{"formula": "NaInSi2O6 (clinopyroxene)", "source": "experimental", "unit cell": "a = 9.9 Å, b = 9.131 Å, c = 5.366 Å"}
{"formula": "ThC0.62 (Fm-3m, NaCl type)", "source": "experimental", "unit cell": "a = 5.303 Å"}
{"formula": "Ag3.97Ba4Si2Te9 (orthorhombic)", "source": "experimental", "unit cell": "b = 13.588 Å, c = 10.225 Å"}
{"formula": "Mn2SiSe4 (orthorhombic)", "source": "experimental", "unit cell": "c = 6.245 Å"}
{"formula": "NH4ClO4 (orthorhombic)", "source": "experimental", "unit cell": "a = 9.202 Å, b = 5.816 Å, c = 7.449 Å"}
{"formula": "Zn (P63/mmc, hcp)", "source": "experimental", "unit cell": "a = 2.66 Å, c = 4.95 Å"}
{"formula": "VO (Fm-3m, B1)", "source": "experimental", "unit cell": "a = 4.12 Å"}
{"formula": "Na3In(PO4)2 (α (low-temperature, monoclinic))", "source": "experimental", "unit cell": "a = 7.127 Å, b = 18.22 Å, c = 8.616 Å"}
{"formula": "K4C60 (I4/mmm, powder, bct)", "source": "experimental", "unit cell": "a = 11.84 Å, c = 10.75 Å"}
{"formula": "CdSnP2 (I-42d, chalcopyrite, 298 K)", "source": "experimental", "unit cell": "a = 5.901 Å, c = 11.514 Å"}
{"formula": "Mg2Sn (Fm-3m, fluorite type)", "source": "experimental", "unit cell": "a = 6.77 Å"}
{"formula": "Ca4Fe2(PO4)4(OH)2(H2O)3 (xanthoxenite)", "source": "experimental", "unit cell": "a = 6.7 Å, b = 8.85 Å, c = 6.54 Å"}
{"formula": "Zr2Al3 (orthorhombic)", "source": "experimental", "unit cell": "a = 9.601 Å, b = 13.906 Å, c = 5.57 Å"}
{"formula": "CaSiN2 (orthorhombic Pbca)", "source": "experimental", "unit cell": "a = 5.123 Å, b = 10.207 Å, c = 14.823 Å"}
{"formula": "Mg2Pb (300 K)", "source": "experimental", "unit cell": "a = 6.86 Å"}
{"formula": "Zr5Ti7O24 (powder, ordered α-PbO2 superstructure, fersmite type)", "source": "experimental", "unit cell": "a = 14.357 Å, b = 5.325 Å, c = 5.02 Å"}
{"formula": "CaPtSb (distorted Ni2In type)", "source": "experimental", "unit cell": "a = 7.317 Å, b = 4.574 Å, c = 7.869 Å"}
{"formula": "Ni12P5 (Ni12P5 LT, annealed at 850 C, multiphase sample)", "source": "experimental", "unit cell": "a = 8.648 Å"}
{"formula": "MnGd2Mn2Ge3O12 (Ia-3d, garnet)", "source": "experimental", "unit cell": "a = 12.555 Å"}
{"formula": "HgIn2Te4 (I-4, defect chalcopyrite, structure assignment marked uncertain, 298 K)", "source": "experimental", "unit cell": "a = 6.186 Å, c = 12.37 Å"}
{"formula": "CuV2S4 (Fd-3m, spinel)", "source": "experimental", "unit cell": "a = 9.808 Å"}
{"formula": "Bi2Sr2Ca4Cu5O14 (film, 2245, as-grown MBE film, 2245-like, nominal composition)", "source": "experimental", "unit cell": "c = 50.4 Å"}
{"formula": "CuHg(SCN)4 (orthorhombic)", "source": "experimental", "unit cell": "a = 9.03 Å, b = 7.68 Å, c = 15.15 Å"}
{"formula": "BN (F-43m, zincblende)", "source": "experimental", "unit cell": "a = 3.611 Å"}
{"formula": "InP (F-43m, zincblende)", "source": "experimental", "unit cell": "a = 5.865 Å"}
{"formula": "AmI3 (PuBr3 type)", "source": "experimental", "unit cell": "a = 14 Å, b = 4.31 Å, c = 9.9 Å"}
{"formula": "FeSi2 (β)", "source": "experimental", "unit cell": "a = 9.879 Å, b = 7.799 Å, c = 7.839 Å"}
{"formula": "CsSc(B2P3O11(OH)3) (orthorhombic)", "source": "experimental", "unit cell": "c = 10.389 Å"}
{"formula": "NaF (Fm-3m, NaCl type, derived from density with Avogadro number 6.2e23)", "source": "experimental", "unit cell": "a = 4.6 Å"}
{"formula": "BiVO4 (pucherite)", "source": "experimental", "unit cell": "a = 5.38 Å, b = 5.04 Å, c = 11.98 Å"}
{"formula": "NaGd3GeS7 (hexagonal)", "source": "experimental", "unit cell": "a = 9.865 Å, c = 5.801 Å"}
{"formula": "ThIr (CrB type (Bf))", "source": "experimental", "unit cell": "a = 3.894 Å, b = 11.13 Å, c = 4.266 Å"}